[measured] Fe (fcc, for C): diffusion prefactor D0 = 0.21 cm²/s
[measured] NiO (bulk (lattice) diffusion, doped with 1000 ppm Y, for Ni): diffusion prefactor D0 = 0.00031 cm²/s
[measured] Zn (for H, in the basal plane, 298 to 344 K): diffusion prefactor D0 = 0.085 cm²/s
[measured] Co (polycrystal, fcc, ferromagnetic, for Co, 1045 to 1321 K): diffusion prefactor D0 = 0.5 cm²/s
[measured] Zr (polycrystal, β, for Rb, 1153 to 1303 K): diffusion prefactor D0 = 0.00088 cm²/s
[measured] Fe (bcc, measured in Fe-1 wt% Be alloy, for Be): diffusion prefactor D0 = 5.34 cm²/s
[measured] Si (annealed in N2, for P, 1083 to 1373 K): diffusion prefactor D0 = 0.0008 cm²/s
[measured] CdS (diffusion of singly ionized Cd interstitials, not tracer self-diffusion, for Cd, 723 to 923 K): diffusion prefactor D0 = 2.1e-05 cm²/s
[measured] CaSiO3 (α, for Ca): diffusion prefactor D0 = 70000 cm²/s
[measured] Fe (Im-3m, ferrite (bcc), for C, 203 to 673 K): diffusion prefactor D0 = 0.02 cm²/s
[measured] PbTe (2e+18 carriers per cm³, p-type, for Te, 773 to 1073 K): diffusion prefactor D0 = 2.7e-06 cm²/s
[measured] Co0.726Ni0.274 (for Ni, 1436 to 1683 K): diffusion prefactor D0 = 1.6 cm²/s
[measured] CaO (in the interior, not near surface, for Ca, 1273 to 1673 K): diffusion prefactor D0 = 1.95e-07 cm²/s
[measured] Ge (for Ge, 808 to 1177 K): diffusion prefactor D0 = 13.6 cm²/s
[measured] Fe (about 0.015 wt% C, for C, 238 to 373 K): diffusion prefactor D0 = 0.008 cm²/s
[measured] Nb0.03U0.97 (γ, chemical interdiffusion, for Nb, 966 to 1298 K): diffusion prefactor D0 = 0.000231 cm²/s
[measured] Fe0.75Mn0.25 (chemical interdiffusion coefficient, for Mn, 1123 to 1573 K): diffusion prefactor D0 = 0.072 cm²/s
[measured] Ni (dilute solute, chemical diffusion, for W): diffusion prefactor D0 = 11.1 cm²/s
[measured] Fe (Fm-3m, γ (fcc), for N): diffusion prefactor D0 = 0.91 cm²/s
[measured] PbSe (doped with 0.5 mol% Ag2Se, p-type, for Pb, 673 to 1073 K): diffusion prefactor D0 = 4.41e-07 cm²/s
[measured] Be (polycrystal, for P, 1223 to 1513 K): diffusion prefactor D0 = 7500000 cm²/s
[measured] HgSe (for Sb): diffusion prefactor D0 = 6.3e-05 cm²/s
[measured] Si (isoconcentration with boron, vacuum diffusion, for Ga, 1173 to 1323 K): diffusion prefactor D0 = 60 cm²/s
[measured] Ni0.93Sn0.07 (polycrystal, chemical interdiffusion, for Sn, 1223 to 1473 K): diffusion prefactor D0 = 2.3 cm²/s